Values from experiment

composition	Vickers or Knoop hardness (experimental) [GPa]
W2C (P63/mmc, Fe2N type)	29.42
Y2O3	6.86